Laboratory data

formula	work function (measured) [eV]
Ag (polycrystal, not well substantiated)	4.26